Na2IrO3 is a narrow-gap material with a bandgap of approximately 0.42 eV. Li3AlN2's bandgap is 4.4 eV.